Experimental results

SiO2 (amorphous, 300 K) | experimental | breakdown field 8 MV/cm
Al2O3 (film, plasma-anodised film, 200-1000 A thick, approximate) | experimental | breakdown field 4 MV/cm
Ga2O3 (film) | experimental | breakdown field 2.8 MV/cm
GaN (film, avalanche, pn junction, reduced net doping NaNd/(Na+Nd) 1.7e17 cm-3, along c) | experimental | breakdown field 3.4 MV/cm